Laboratory data

formula, source, cohesive energy [kJ/mol]
"Nd (atomization enthalpy at 298.15 K, not 0 K, 298.15 K)", measured, 328
Eu (enthalpy of atomization), measured, 176
KCl (298 K), measured, 647.67
Si (standard enthalpy of atomisation), measured, 454
"B2O3 (standard enthalpy of atomisation, 298 K)", measured, 3145.7
Ti (enthalpy of sublimation to gaseous atoms), measured, 473
"Lu (atomisation enthalpy at 298 K from standard-state element, 298 K)", measured, 427.6
"Al (standard enthalpy of atomization, 298 K)", measured, 326.4
Ni (heat of sublimation), measured, 424.1
"Th (heat of sublimation at 25 C, 298 K)", measured, 576.1
Si (standard enthalpy of atomization), measured, 450
"V (enthalpy of atomization at 298 K, 298 K)", measured, 514
"Tl (enthalpy of atomisation at 298 K, 298 K)", measured, 180
"Sm (atomisation enthalpy at 298 K, from standard state, 298 K)", measured, 206.7
"B (enthalpy of atomization at room temperature, 298 K)", measured, 563
Tl (enthalpy of atomization), measured, 182
"Tc (P63/mmc, hcp, sublimation enthalpy at 298 K, 298 K)", measured, 678
"Hf (enthalpy of atomisation at 298 K, 298 K)", measured, 618.4
"Ni (atomization enthalpy at 298 K, not 0 K, 298 K)", measured, 430.1
"Cs (Im-3m, bcc, standard enthalpy of atomization, 298 K)", measured, 78
"Ag (fcc, standard enthalpy of atomization at 298 K, 298 K)", measured, 284.9
"Tc (enthalpy of atomization at 298 K, 298 K)", measured, 649
"Au (enthalpy of atomisation, 298 K)", measured, 368
"Er (atomisation enthalpy at 298 K, 298 K)", measured, 317.1
"Sb (atomization enthalpy at 298 K, 298 K)", measured, 262
Re (standard sublimation enthalpy to atoms), measured, 770
"Au (atomization enthalpy at 298 K, 298 K)", measured, 366
"Ga (enthalpy of atomization at room temperature, 298 K)", measured, 277
"Ge (atomization enthalpy at 298 K, not 0 K, 298 K)", measured, 372
"As (atomization enthalpy at 298 K, not 0 K, 298 K)", measured, 302.5
Hf (sublimation enthalpy to atoms), measured, 618.4
"Re (enthalpy of atomisation at 298.15 K, 298.15 K)", measured, 769.9